[measured] NiBr2 (R-3m, CdCl2 type, for Ni, 298 K): effective paramagnetic moment = 3 μB
[measured] GdRu2Si2 (for Gd): effective paramagnetic moment = 7.96 μB